formula	refractive index (experimental)
BaCe(CO3)2F (at 589 nm, huanghoite, natural mineral, Ce about half of the rare earths, along c)	1.603